formula	unit cell (experimental)
Dy2Ni2Ga (Mo2NiB2 type)	a = 5.34 Å, b = 8.27 Å, c = 4.17 Å
SmFe11Ti (I4/mmm, ThMn12 type)	a = 8.53 Å, c = 4.78 Å
SmOI (P4/nmm, PbFCl type)	a = 4.02 Å, c = 9.21 Å
PuOF (Fm-3m, CaF2 type (C1), structure only similar to CaF2 type)	a = 5.7 Å
BaPd5 (P6/mmm, CaCu5 type)	a = 5.54 Å, c = 4.33 Å
SmTa2Al20	a = 14.75 Å
HfW2O8 (cubic)	a = 9.13 Å
ZnS (P63mc, wurtzite, 300 K)	a = 3.82 Å
MgSiO3 (clinoenstatite, 298 K)	a = 9.62 Å, b = 8.83 Å, c = 5.19 Å
Pb2Al4(OH)8(CO3)4(H2O)3 (dundasite)	a = 9.05 Å, b = 16.35 Å, c = 5.61 Å
PdH0.65 (powder, β, fcc metal lattice, tritide (H is tritium), unaged, H content estimated from pressure-composition curve, 298 K)	a = 4.03 Å
ThFe10V2 (I4/mmm, ThMn12 type)	a = 8.58 Å, c = 4.78 Å
Ca9B26O34(OH)24Cl4(H2O)13 (ruitenbergite)	a = 19.88 Å, b = 9.71 Å, c = 17.55 Å
V4.92(PO4)4(OH)2.76(H2O)1.24(H2O)1.32 (I41/amd)	a = 5.18 Å, c = 12.93 Å
Ca10(PO4)6Br2 (apatite)	a = 9.76 Å, c = 6.74 Å
La1.5Mg0.5Ni7 (polycrystal, 3R, coexists with 2H polytype)	a = 5.04 Å, c = 36.52 Å
LaNiBN (tetragonal)	a = 3.72 Å
In2MgTe4 (I-42m, β-Cu2HgI4 type)	a = 6.15 Å, c = 12.3 Å
ZnTm2S4 (olivine type, along c)	c = 6.28 Å
Ca(Mg0.5W0.5)O3 ((NH4)3FeF6 type)	a = 7.7 Å
Bi3NbO7 (Fm-3m, cubic)	a = 5.48 Å
Pa (β, fcc)	a = 5.02 Å
P2O5 (third orthorhombic modification (III))	a = 9.23 Å, b = 7.18 Å, c = 4.94 Å
Er9La10S27	a = 29.71 Å, b = 3.94 Å, c = 21.83 Å